Values from experiment

compound, source, unit cell
Pt4Y5, experimental, "a = 7.458 Å, b = 14.546 Å, c = 7.519 Å"
"SrMnO3 (film, pseudocubic, fully strained on SrTiO3 (001))", experimental, c = 3.78 Å
"Na1.5(H3O)0.5Fe10ZnO17(H2O)0.3 (R-3m, β"-alumina type)", experimental, "a = 5.94 Å, c = 35.731 Å"
GdB2 (hexagonal), experimental, "a = 3.318 Å, c = 3.933 Å"
"KCd(NO2)3 (Pm-3m, perovskite)", experimental, a = 5.33 Å
"Fe (γ, fcc, high-temperature phase)", experimental, a = 3.654 Å
PaF4 (monoclinic), experimental, "a = 12.83 Å, b = 10.82 Å, c = 8.45 Å"
"ZnS (β, 300 K)", experimental, a = 5.409 Å
"MgAl2O4 (Fd-3m, spinel)", experimental, a = 8.084 Å
"Sn (β, white, tetragonal, 293 K)", experimental, "a = 5.831 Å, c = 3.182 Å"
"Ba8Al16Ge30 (clathrate type I, grown by Czochralski pulling, 298 K)", experimental, a = 10.84 Å
"Bi2Fe4O9 (ceramic, orthorhombic Pbam, 298 K)", experimental, "a = 7.941 Å, b = 8.42 Å, c = 5.986 Å"
Ca2AsO4Cl (spodiosite), experimental, "a = 6.318 Å, b = 7.108 Å, c = 11.058 Å"
MgSr (CsCl type), experimental, a = 3.908 Å
"KMgF3 (perovskite, cubic perovskite cell)", experimental, a = 4.01 Å
"Rh (Fm-3m, fcc, 298 K)", experimental, a = 3.79 Å
Ag6P6O18(H2O) (R-3), experimental, "a = 14.807 Å, c = 6.597 Å"
"Rh (Fm-3m, cubic close packed, electrolytically deposited)", experimental, a = 3.8 Å
"RhSb3 (Im-3, skutterudite)", experimental, a = 9.226 Å
SrPbO3 (orthorhombic perovskite), experimental, "a = 5.864 Å, b = 5.949 Å, c = 8.336 Å"
"Nb3Bi (Pm-3n, A15)", experimental, a = 5.32 Å
"Na2MoO4 (Mod. 1, orthorhombic)", experimental, "a = 10.892 Å, b = 17.322 Å, c = 7.176 Å"
LaBa2Cu3O7 (nominal O7), experimental, "a = 3.856 Å, b = 3.906 Å, c = 11.783 Å"
"Li (Im-3m, film, bcc, isotope Li-7, 300 K)", experimental, a = 3.509 Å